Measured properties

compound	density (lab-measured) [g/cm³]
Fe (α, bcc, 298 K)	7.87
MnS (β, cubic, 298 K)	3.3
ScS	3.59
RbGa(SO4)2(H2O)12 (alum, 298 K)	2.025
Fe6(PO4)4(OH)5(H2O)6 (C2/c, beraunite)	3.01
Na2Al2Si3O10(H2O)2 (natrolite, from specific gravity)	2.25
Ba(Ho0.5Ta0.5)O3 (perovskite-type)	7.908
HfC (293 K)	12.3
Zn2SiO4 (R-3, willemite)	4.221
Ca2Mn2B4O7(OH)6 (Pbam, roweite)	2.933
Fe3Al2(SiO4)3 (garnet, specific gravity of mineral)	4.2
Se	4.81
Yb (293 K)	7
ZnCO3 (smithsonite, average specific gravity of natural samples)	4.45
Ca5H2(AsO4)4(H2O)5 (P21/c, vladimirite, calculated from X-ray cell)	3.17
CdF2	6.39